Values from experiment

## EuSO4 (Pnma, BaSO4 type, against Eu3+ in Sm2O3, 151Eu 21.6 keV, for Eu, 0.054 K)
Measured results
isomer shift: -14.5 mm/s

## SnF4(IF5)2 (relative to β-Sn, for Sn)
Measured results
isomer shift: -3.36 mm/s

## SnI4 (129I, relative to ZnTe, for I)
Measured results
isomer shift: 0.43 mm/s

## Eu6Cd5 (relative to EuF3/SmF3, for Eu, 4.2 K)
Measured results
isomer shift: -8.9 mm/s

## Fe7C3 (film, relative to α-Fe; site with 229 kOe, for Fe, 298 K)
Measured results
isomer shift: 0.28 mm/s

## SnBr2 (against alpha-Sn, for Sn, 80 K)
Measured results
isomer shift: 1.93 mm/s

## Fe0.28TaS2 (relative to Fe metal, for Fe, 300 K)
Measured results
isomer shift: 0.84 mm/s

## Cs2TeI6 (against 125I/Cu, for Te, 80 K)
Measured results
isomer shift: 1.65 mm/s

## Pt0.03Ni0.97 (relative to 195Au/Pt source, for Pt)
Measured results
isomer shift: -1.65 mm/s

## Ge0.33Te0.67 (amorphous, film, relative to 125Sb in Cu source, as-sputtered, for Te)
Measured results
isomer shift: 0.27 mm/s

## LaFeO3 (perovskite, relative to Fe foil, high-spin Fe3+, for Fe, 77 K)
Measured results
isomer shift: 0.46 mm/s

## Na2NiFeF7 (relative to metallic iron at 300 K, for Fe, 100 K)
Measured results
isomer shift: 0.529 mm/s

## K3IrCl6 (relative to Ir metal, for Ir, 4.2 K)
Measured results
isomer shift: -2.26 mm/s

## LiFePO4 (triphylite, Fe2+ at Fe site, natural sample with 92% area, relative to room-temperature alpha-Fe, for Fe)
Measured results
isomer shift: 1.24 mm/s

## SnOBr2 (relative to SnO2, for Sn)
Measured results
isomer shift: 0.22 mm/s

## Fe0.952Ni0.048 (kamacite, relative to α-Fe at 295 K; phase in Chinga meteorite, for Fe, 295 K)
Measured results
isomer shift: 0.018 mm/s

## SnNbS2 (relative to BaSnO3, for Sn, 300 K)
Measured results
isomer shift: 3.12 mm/s

## Sn0.05Fe2.95O4 (ceramic, spinel, relative to BaSnO3 source, for Sn, 298 K)
Measured results
isomer shift: 0.195 mm/s

## Fe3(PO4)2(H2O)8 (relative to iron metal, Fe site 1, for Fe, 80 K)
Measured results
isomer shift: 1.3 mm/s

## FeS2 (Pa-3, powder, pyrite, relative to alpha-Fe; inclusions in alabandite ore, for Fe, 298 K)
Measured results
isomer shift: 0.316 mm/s

## SnTe (125Te, relative to ZnTe, for Te)
Measured results
isomer shift: 0.06 mm/s

## Sr0.95Ca0.05Fe0.5Co0.5O2.67 (cubic perovskite, against alpha-Fe, doublet A of three-doublet fit, for Fe, 298 K)
Measured results
isomer shift: 0.22 mm/s

## SnO (relative to SnO2, for Sn)
Measured results
isomer shift: 2.8 mm/s

## Fe78Si9B13 (amorphous, against alpha-Fe, as-quenched, for Fe, 298 K)
Measured results
isomer shift: 0.107 mm/s

## Fe5(PO3OH)2(PO4)2(H2O)4 (powder, hureaulite, Fe(1) site, relative to Fe metal at room temperature, for Fe, 295 K)
Measured results
isomer shift: 1.27 mm/s

## K2OsCl5N (189Os 69.6 keV transition, relative to 189Ir metal source, for Os)
Measured results
isomer shift: 0.006 mm/s

## PrCo3FeB (6i site, relative to RhFe, for Fe, 298 K)
Measured results
isomer shift: -0.074 mm/s

## FeNb0.8W0.2O4 (intermediate-valence Fe doublet, relative to Rh matrix, for Fe, 77 K)
Measured results
isomer shift: 1.05 mm/s

## Y2FeNbO7 (powder, distorted pyrochlore, relative to alpha-Fe; inner doublet, one of three Fe sites, for Fe, 298 K)
Measured results
isomer shift: 0.37 mm/s

## SnO (relative to CaSnO3 at 300 K, for Sn, 298 K)
Measured results
isomer shift: 2.678 mm/s

## SnCl4 (relative to SnO2, for Sn, 80 K)
Measured results
isomer shift: 0.85 mm/s

## K3Ir(CN)6 (relative to Ir metal, for Ir, 4.2 K)
Measured results
isomer shift: 0.26 mm/s